Y3Sc2Al3O12 (Ia-3d) | lab-measured | unit cell a = 12.32 Å
TmPt2Al3 (powder, YPt2Al3 type) | lab-measured | unit cell a = 10.75 Å, b = 18.63 Å, c = 4.13 Å
InSb0.85Te0.15 (F-43m, polycrystal, zincblende) | lab-measured | unit cell a = 6.43 Å
GeS (orthorhombic) | lab-measured | unit cell a = 10.4 Å, b = 3.65 Å, c = 4.3 Å
Si (P63/mmc, δ, αLa type, metastable, recovered from above 16 GPa, 298 K) | lab-measured | unit cell a = 3.8 Å, c = 6.28 Å
PtP2 (Pa-3, pyrite) | lab-measured | unit cell a = 5.7 Å
UPb (body-centred tetragonal) | lab-measured | unit cell a = 11.04 Å, c = 10.6 Å
Al (fcc, 298 K) | lab-measured | unit cell a = 4.05 Å
Ca2B6O11(H2O)5 (colemanite) | lab-measured | unit cell a = 8.72 Å, b = 11.29 Å, c = 6.06 Å
CaSn (TlI type, Amma setting) | lab-measured | unit cell a = 4.35 Å, b = 4.82 Å, c = 11.52 Å
Lu5Si3 (P63/mcm, Mn5Si3 type) | lab-measured | unit cell a = 8.21 Å, c = 6.14 Å
Ca2FeMoO6 (double perovskite) | lab-measured | unit cell a = 5.41 Å, b = 5.53 Å, c = 7.7 Å